Experimental results

compound	core-level binding energy (lab-measured) [eV]
Zr (3p3/2, for Zr)	331
Cd(OH)2 (film, 1s, for O, 300 K)	531.3
Cu2O (Cu 2p3/2, for Cu)	932.3
KSbF6 (3d5/2, for Sb)	532.9
Ni (2p1/2, for Ni)	869.8
Sn2S3 (Sn 3d5/2, Sn4+, surface-cleaned, for Sn)	486.37
Cd (3d5/2, for Cd)	404.5
PbBr2 (4f7/2, for Pb)	138.8